When AlP (F-43m, zincblende, 300 K) is measured, the density is 2.4 g/cm³. Researchers measured Dy5Cl11 (P21/m) and found that its density is 4.884 g/cm³. When ZnS (F-43m, sphalerite, 298 K) is measured, the density is 4 g/cm³. When NbBr4 (orthorhombic, X-ray density) is measured, the density is 4.86 g/cm³. When Fe3P (I-4, Fe3P type) is measured, the density is 7.11 g/cm³. Researchers measured IrSi (Pnma, orthorhombic) and found that its density is 13.1 g/cm³. Researchers measured TaSi2 (hexagonal) and found that its density is 9.07 g/cm³. Researchers measured Sm4Si3O12 and found that its density is 5.76 g/cm³. When Ba(Rh0.5Nb0.5)O3 (perovskite-type) is measured, the density is 6.898 g/cm³. When CaAl2Si4O12(H2O)4 (laumontite) is measured, the density is 2.31 g/cm³. Researchers measured FeAl and found that its density is 5.585 g/cm³. When NaNH4HPO4(H2O)4 (monoclinic, 298 K) is measured, the density is 1.54 g/cm³. When Mg(PO3OH)(H2O)3 (Pbca, newberyite, measured specific gravity) is measured, the density is 2.1 g/cm³. Researchers measured Cu (Fm-3m, native copper, calculated from X-ray cell) and found that its density is 8.93 g/cm³. Researchers measured CaAl2Si2O8(H2O)4 (gismondine) and found that its density is 2.2 g/cm³. When S (rounded value, 298 K) is measured, the density is 2 g/cm³.